formula, source, bond length [Å]
"FeP2 (loellingite, two of the six metal-anion bonds, for Fe-P, 298 K)", experimental, 2.248